Experimental results

Experiments find that MgB2 (P6/mmm, AlB2 type, 11B isotope) has a superconducting temperature of 39.2 K.
Experiments find that TaC (Fm-3m, NaCl type) has a superconducting temperature of 9.2 K.
Experiment gives Nd1.85Ce0.15CuO4 (x about 0.15) a superconducting temperature of 24 K.
Experiments find that YBa2Cu3O6.7 has a superconducting temperature of 63 K.
Experiments find that CeCoIn5 has a superconducting temperature of 2.25 K.
Experiment gives YBa2Cu2.75Ni0.25O7 (onset; nominal O7) a superconducting temperature of 64 K.
Experiment gives La1.7Sr0.3Ca0.9Y0.1Cu2O6 (I4/mmm, ceramic, 326 structure, tetragonal, onset, nominal composition, O2-HIP annealed) a superconducting temperature of 52 K.
Experiment gives TiN a superconducting temperature of 6.5 K.
Experiment gives BiNi0.5Rh0.5 a superconducting temperature of 3 K.
Experiment gives Nb0.248Ti0.751 (Im-3m, β (bcc)) a superconducting temperature of 7.2 K.
Experiments find that NbC0.28N0.72 (Fm-3m, NaCl type) has a superconducting temperature of 17.9 K.
Experiments find that HgBa2CaCu2O6 (tetragonal, unspecified oxygen excess) has a superconducting temperature of 121 K.
Experiments find that Nb0.21Ti0.61Zr0.18 has a superconducting temperature of 7.21 K.
Experiment gives K3C60 (Fm-3m, fcc, cryolite structure) a superconducting temperature of 19.3 K.
Experiments find that Mo2C has a superconducting temperature of 2.78 K.
Experiments find that Pb (polycrystal, transition midpoint, EPT-76 scale) has a superconducting temperature of 7.2001 K.